Q: What resistivity has been measured for Mn (α, well annealed, at least 99.99% pure, 293 K)?
A: 144 μΩ cm.

Q: What resistivity has been measured for C (graphite, conductivity, natural graphite (Ticonderoga), along c, 300 K)?
A: 5000 μΩ cm.

Task: give the experimental result for Ag0.497Pd0.503 (nominal composition, converted from wt%).
Answer: resistivity 31.5 μΩ cm

Q: What resistivity has been measured for V (residual resistivity subtracted, 200 K)?
A: 12.9 μΩ cm.

Task: give the experimental result for Co (293 K).
Answer: resistivity 5.7 μΩ cm

Task: give the experimental result for Ca24Al28O64 (I-43d, 2.3e+21 carriers per cm³, C12A7:e- electride, cubic, electrical conductivity, fully electron-doped electride).
Answer: resistivity 666.7 μΩ cm

Task: give the experimental result for Gd (hcp).
Answer: resistivity 134 μΩ cm

Q: What resistivity has been measured for Be (573.2 K)?
A: 12.2 μΩ cm.

Task: give the experimental result for Pt0.892Rh0.108 (thermocouple alloy, 6 wt% Rh).
Answer: resistivity 18.5 μΩ cm

Task: give the experimental result for Ni (fcc, given as conductivity, 293 K).
Answer: resistivity 6.85 μΩ cm

Task: give the experimental result for Pt (conductivity).
Answer: resistivity 10.9 μΩ cm

Task: give the experimental result for Ni0.8095Fe0.1595Mo0.0310.
Answer: resistivity 65 μΩ cm

Task: give the experimental result for Mo (298 K).
Answer: resistivity 5.46 μΩ cm

Q: What resistivity has been measured for Rh3Te4 (C2/m, Cr3S4 type, 298 K)?
A: 100 μΩ cm.

Task: give the experimental result for Bi (292 K).
Answer: resistivity 114 μΩ cm

Task: give the experimental result for C (graphite, natural crystal, Ticonderoga, along c).
Answer: resistivity 3000 μΩ cm

Q: What resistivity has been measured for Fe0.904Ni0.096 (273 K)?
A: 24.2 μΩ cm.

Q: What resistivity has been measured for Ag0.970Pd0.030 (formula converted from nominal weight percent)?
A: 2.9 μΩ cm.

Q: What resistivity has been measured for In (ideal resistivity, 150 K)?
A: 3.8 μΩ cm.

Task: give the experimental result for ZrTe5 (orthorhombic, along a, 298 K).
Answer: resistivity 720 μΩ cm

Task: give the experimental result for Ag (polycrystal, interconnect wire).
Answer: resistivity 1.59 μΩ cm

Task: give the experimental result for Cu (293 K).
Answer: resistivity 1.682 μΩ cm

Task: give the experimental result for La.
Answer: resistivity 56 μΩ cm

Task: give the experimental result for AuIn2 (273 K).
Answer: resistivity 6.3 μΩ cm

Task: give the experimental result for Sn (gray tin, 298 K).
Answer: resistivity 330 μΩ cm

Q: What resistivity has been measured for Al (99.97% pure, 293 K)?
A: 2.66 μΩ cm.

Task: give the experimental result for ZrN (conductivity, 298 K).
Answer: resistivity 13.5 μΩ cm

Q: What resistivity has been measured for Ni3Al (1000 K)?
A: 73.02 μΩ cm.

Q: What resistivity has been measured for Al69.7Ni20.3Co10 (decagonal quasicrystal, in the basal plane, 298 K)?
A: 303 μΩ cm.

Task: give the experimental result for Be (hcp).
Answer: resistivity 3.3 μΩ cm

Task: give the experimental result for NpPt3 (P63/mmc, polycrystal, TiNi3 type, textured sample, possibly favouring c-axis component, 298 K).
Answer: resistivity 80 μΩ cm

Q: What resistivity has been measured for Ta (Im-3m, bcc, limit for highest purity, annealed, 273 K)?
A: 12.4 μΩ cm.